Reported measurements

| compound | melting point [°C], measured |
|---|---|
| SnCl4 | -32 |
| Cu3P | 1018 |
| TeF6 (triple point at 800 Torr) | -37.7 |
| Rb3CrF6 | 1255 |